{"formula": "MoP2 (MoP2 type)", "source": "measured", "unit cell": "a = 3.15 Å, b = 11.18 Å, c = 4.98 Å"}
{"formula": "PrSI (R-3m, SmSI type)", "source": "measured", "unit cell": "a = 4.63 Å, c = 32.75 Å"}